formula & method & diffusion prefactor D0 [cm²/s] \\
\hline
MgO (for Ni, 1273 to 2123 K) & experiment & 1.8e-05 \\
Si (intrinsic diffusion, for B) & experiment & 0.76 \\
NaCl (Fm-3m, halite, for Cl, 773 to 1023 K) & experiment & 61 \\
Ag0.992Sn0.008 (for Ag, 893 to 1073 K) & experiment & 0.12 \\
Y2O3 (ceramic, in air, for O, 1273 to 1773 K) & experiment & 7.2 \\
Si (for Te, 1273 to 1583 K) & experiment & 0.9 \\
Fe80B20 (amorphous, for P) & experiment & 1 \\
Be (for Fe, 973 to 1349 K) & experiment & 0.67 \\